Experimental results

- Sb5O7I (P-6, 4HA, high-temperature phase, above the transition): unit cell (experimental) a = 6.78 Å, c = 25.72 Å
- ZnF2 (P42/mnm, rutile): unit cell (experimental) a = 4.711 Å, c = 3.132 Å
- YbMnO3 (GdFeO3 type, Pbnm setting): unit cell (experimental) a = 5.219 Å, b = 5.804 Å, c = 7.303 Å
- Pd6P (deuterium-free host): unit cell (experimental) a = 5.674 Å, b = 9.441 Å, c = 8.21 Å
- (NH4Cl)0.796(MnCl2(H2O)2)0.204 (tetragonal): unit cell (experimental) a = 7.616 Å, c = 8.087 Å
- RuS2Cl7 (orthorhombic): unit cell (experimental) a = 8.75 Å, b = 10.83 Å, c = 12.41 Å
- YbFe2 (Fd-3m, C15 Laves): unit cell (experimental) a = 7.244 Å
- La0.225Y0.135Ca0.64MnO3 (polycrystal, orthorhombic): unit cell (experimental) a = 5.353 Å, b = 5.37 Å, c = 7.563 Å
- ReO2 (monoclinic, MoO2 type): unit cell (experimental) a = 5.562 Å, b = 4.838 Å, c = 5.561 Å
- Ag2.79Ba6Sn4.30S16 (cubic): unit cell (experimental) a = 14.743 Å
- Ag2O (cuprite): unit cell (experimental) a = 4.72 Å
- BaSnS2 (monoclinic): unit cell (experimental) a = 6.085 Å, b = 12.14 Å, c = 6.236 Å
- LiNi0.45Co0.15Mn0.4O2 (R-3m, powder, α-NaFeO2 type): unit cell (experimental) a = 2.874 Å, c = 14.267 Å
- Tl (P63/mmc, α, 293 K): unit cell (experimental) a = 3.456 Å, c = 5.526 Å
- Dy2Ni10B5 (298 K): unit cell (experimental) a = 17.602 Å, b = 9.01 Å, c = 9.47 Å
- YTiO3 (orthorhombic perovskite, Pnma setting): unit cell (experimental) a = 5.689 Å, b = 7.609 Å, c = 5.335 Å
- Cu2S (P63/mmc, β, high-temperature form, stable above 110 C): unit cell (experimental) a = 3.961 Å, c = 6.722 Å
- Ba(Fe0.5W0.5)O3 (Fm-3m, (NH4)3FeF6 type): unit cell (experimental) a = 8.133 Å
- KBr (298 K): unit cell (experimental) a = 6.59 Å
- Al2(WO4)3 (orthorhombic): unit cell (experimental) a = 12.588 Å, b = 9.055 Å, c = 9.127 Å
- NaKCu3O(SO4)3 (euchlorine): unit cell (experimental) a = 18.41 Å, b = 9.43 Å, c = 14.21 Å
- Mg3(SO4)B2O4(OH)2(H2O)4 (sulfoborite): unit cell (experimental) a = 7.79 Å, b = 12.54 Å, c = 10.14 Å
- Hf4Ni4Si7 (I4/mmm, Co4Zr4Ge7 type): unit cell (experimental) a = 12.87 Å, c = 5.09 Å
- Li3BN2 (β): unit cell (experimental) a = 5.15 Å, b = 7.082 Å, c = 6.791 Å